Measured properties

- Bi2.5Na0.5Nb2O9 (Aurivillius m=2, 298 K): unit cell (measured) a = 5.494 Å, b = 5.457 Å, c = 24.917 Å
- NaBa4Ge3S10Cl (hexagonal): unit cell (measured) a = 9.765 Å, c = 12.058 Å
- KH2PO4 (tetragonal, 123 K): unit cell (measured) a = 7.426 Å, c = 6.93 Å
- IrAsTe (pyrite type, 298 K): unit cell (measured) a = 6.164 Å
- RuB1.1 (hexagonal): unit cell (measured) a = 2.852 Å, c = 2.855 Å
- Mg(UO2)2(PO4)2(H2O)10 (saleeite): unit cell (measured) a = 6.951 Å, b = 19.947 Å, c = 9.896 Å
- SrAl2O4 (P63, hexagonal, high-temperature polymorph): unit cell (measured) a = 8.926 Å, c = 8.498 Å
- Cs2TiF6 (P-3m1, hexagonal): unit cell (measured) a = 6.15 Å, c = 4.96 Å
- WSi2 (I4/mmm, C11b): unit cell (measured) a = 3.214 Å, c = 7.83 Å
- Ca2Al2SiO7 (S5_3 type): unit cell (measured) c = 5.09 Å
- Y2BaCuO5 (orthorhombic green phase): unit cell (measured) a = 7.1 Å, b = 12.2 Å, c = 5.6 Å
- TlCl (cubic, 298 K): unit cell (measured) a = 3.842 Å
- CsCoF4 (tetragonal, 298 K): unit cell (measured) a = 12.478 Å, c = 12.971 Å
- VSe (NiAs type): unit cell (measured) a = 3.59 Å
- CrCl3(H2O)6 ([Cr(H2O)4Cl2]Cl·2H2O isomer): unit cell (measured) a = 12.04 Å, b = 6.83 Å, c = 11.64 Å
- MnFeAs (P4/nmm, Cu2Sb type): unit cell (measured) a = 3.735 Å, c = 6.035 Å
- BiSI (orthorhombic): unit cell (measured) a = 8.5 Å, b = 10.2 Å, c = 4.1 Å
- LaNi0.5Ir0.5O3 (perovskite, pseudocubic subcell, cube root of volume per formula unit): unit cell (measured) a = 3.95 Å
- Co(OH)1.5(NO3)0.5 (C6 type (CdI2)): unit cell (measured) a = 3.17 Å, c = 6.95 Å
- Al2S3 (tetragonal): unit cell (measured) a = 7.028 Å, c = 29.811 Å
- Au2Ga (γ, Pd2As type): unit cell (measured) a = 3.199 Å, b = 18.023 Å, c = 6.999 Å
- La1.85Sr0.15CuO4 (I4/mmm, oxygen content 4-delta): unit cell (measured) a = 3.799 Å
- Ba3FeU2O9 (ordered perovskite): unit cell (measured) a = 8.485 Å
- Mn2Sn0.875Ge0.125O4 (Fd-3m, spinel): unit cell (measured) a = 8.82 Å